Laboratory data

Experiment gives Cu0.89Al0.11 (polycrystal, 300 K) a resistivity of 9.68 μΩ cm. Experiments find that Pb (77 K) has a resistivity of 4.7 μΩ cm.